Measured properties

composition	defect level below the conduction band (experimental) [meV]
Al0.05Ga0.95As (film, deeper oxygen-related electron trap, acceptor-like, apparent emission activation energy, for O)	410
SiC (4H, donor, hexagonal site, for As)	67
SiC (P63mc, film, 4H, donor, hexagonal site, for N)	59
GaP (F-43m, zincblende, donor, P site, for S)	104.1
In0.53Ga0.47As (acceptor, Fe2+/3+, for Fe)	340
GaN (film, donor, thermal activation energy, approximate, for Si)	27
Ge (shallow single donor, for Li, 4 K)	10.02
ZnO (P63mc, wurtzite, donor, Zn site, for Ga)	54.5
InAs (donor, for Cr)	160
SiC (4H, donor, hexagonal (h) site, for N)	50
Al0.225Ga0.775As (film, deep donor, thermal activation energy, heavily Si-doped n-type, for Si)	106
Si (donor, substitutional, 1s(A1) ground state, for P)	45.5